By experiment, one obtains for Na2S (S 2p3/2, discharge product in carbon-sulfur cathode, for S) a core-level binding energy of 160 eV.
By experiment, one obtains for CsI (4s1/2, for Cs) a core-level binding energy of 229.5 eV.
Measurements on CaO (O 1s, for O) yield a core-level binding energy of 528.5 eV.
Measurements on Ni (M1 edge (3s), for Ni) yield a core-level binding energy of 110.8 eV.
Measurements on Nd2O3 (5p, for Nd) yield a core-level binding energy of 25 eV.
Measurements on Ag0.75Au0.25 (4d5/2, for Au) yield a core-level binding energy of 335.2 eV.
By experiment, one obtains for Pt (4p1/2, for Pt) a core-level binding energy of 609 eV.
Measurements on Y (4p1/2, for Y) yield a core-level binding energy of 24.4 eV.
Measurements on Na2MoO4(H2O)2 (3d5/2, referenced to Au 4f7/2 = 83.0 eV, for Mo) yield a core-level binding energy of 231.5 eV.
By experiment, one obtains for C (pyrolytic carbon, 1s, main peak, oxygen plasma-treated surface, flood gun on, for C) a core-level binding energy of 284 eV.
By experiment, one obtains for Ga (2s1/2, for Ga) a core-level binding energy of 1298 eV.
Measurements on Te (3p1/2, from valence band top, for Te) yield a core-level binding energy of 870.8 eV.
Measurements on Cd (4d3/2, relative to Fermi level, for Cd) yield a core-level binding energy of 11.5 eV.
By experiment, one obtains for Ga2O3 (powder, 3p3/2, C 1s at 284.6 eV, for Ga) a core-level binding energy of 105.4 eV.
By experiment, one obtains for CaCO3 (R-3c, calcite, 2p3/2, untreated mineral surface, for Ca) a core-level binding energy of 346.48 eV.
Measurements on Eu2O3 (3d3/2, relative to vacuum level, for Eu) yield a core-level binding energy of 1171 eV.
By experiment, one obtains for Sb (4d5/2, for Sb) a core-level binding energy of 32.14 eV.
By experiment, one obtains for As20Sb20S60 (amorphous, film, 3d, after 532 nm laser illumination, C 1s at 284.6 eV, for As) a core-level binding energy of 42.73 eV.
Measurements on CrF3 (β, Cr 2p3/2, for Cr) yield a core-level binding energy of 579.8 eV.
Measurements on Bi (5p1/2, for Bi) yield a core-level binding energy of 117 eV.
Measurements on SiN1.11 (amorphous, film, N 1s peak maximum, hydrogenated film, referenced to Ar 2p3/2 set at 242 eV, for N) yield a core-level binding energy of 397.6 eV.
By experiment, one obtains for NaPdF4 (1s, second of two components, for F) a core-level binding energy of 687.2 eV.
By experiment, one obtains for Pb2P2S6 (2p1/2, C 1s at 285.0 eV, for S) a core-level binding energy of 163 eV.
Measurements on KF (2s, for K) yield a core-level binding energy of 377.6 eV.